Cu2Tl2SnS4
Forbidden gap: 1.4 eV

SnTa3
Forbidden gap: 0 eV